Values from experiment

[lab-measured] Y0.70Th0.30B6 (cubic): unit cell = a = 4.102 Å
[lab-measured] Co64V15Si8Al13 (Fm-3m, powder, L2_1, 298 K): unit cell = a = 5.703 Å
[lab-measured] NiScBO4 (warwickite type): unit cell = a = 9.415 Å, b = 3.173 Å, c = 9.461 Å
[lab-measured] Nb2N (film, hexagonal, grown on MgO (100) at 1 mTorr): unit cell = a = 3.12 Å, c = 4.82 Å
[lab-measured] Rb4CdCl6 (R-3c, K4CdCl6 type): unit cell = a = 12.439 Å, c = 15.57 Å
[lab-measured] HoIO5(H2O)4 (monoclinic, unique axis c): unit cell = a = 7.516 Å, b = 10.4 Å, c = 10.4 Å
[lab-measured] Y0.70Pr0.30Ba2Cu3O7 (polycrystal, oxygen content 7-δ): unit cell = a = 3.83 Å, b = 3.896 Å, c = 11.68 Å
[lab-measured] La0.95Dy0.05MnO3 (polycrystal, orthorhombic Pbnm): unit cell = a = 5.54 Å, b = 5.497 Å, c = 7.777 Å
[lab-measured] ThS (Fm-3m, rock-salt): unit cell = a = 5.68 Å
[lab-measured] LaMn1.9Fe0.1Si2 (I4/mmm, ThCr2Si2 type): unit cell = a = 4.109 Å, c = 10.603 Å
[lab-measured] Ca3P2 (R3m, trigonal): unit cell = a = 4.4 Å, c = 29.9 Å
[lab-measured] NaLa0.67Nb2O6F (Fd-3m, pyrochlore): unit cell = a = 10.489 Å
[lab-measured] YBa2Cu4O8 (orthorhombic 124): unit cell = a = 3.84 Å, b = 3.87 Å, c = 27.23 Å
[lab-measured] NbP2 (NbAs2 type): unit cell = a = 8.872 Å, b = 3.266 Å, c = 7.519 Å
[lab-measured] TmZn (Pm-3m, powder, CsCl type): unit cell = a = 3.515 Å
[lab-measured] CdGd6Si2S14 (hexagonal): unit cell = c = 5.629 Å